Ar's bandgap is 14.2 eV.

With a bandgap of around 7.7 eV, Al4SiO8 is an insulator.